- VOSO4(H2O)5 (at 589 nm, greatest principal value): refractive index (experimental) 1.6
- SiC (at 589 nm, moissanite, hexagonal, least principal value): refractive index (experimental) 2.6